Reported measurements

compound & method & density [g/cm³] \\
\hline
Co(NH3)6Cl3 (monoclinic, 298 K) & experiment & 1.7 \\
CuGeO3 & experiment & 5.1 \\
VI2 (β) & experiment & 5.2 \\
CoSO4(H2O)6 (moorhouseite, monoclinic) & experiment & 2 \\